Experimental results

EuFe2As2 (for Eu, 4.2 K) by measurement -> hyperfine field 26 T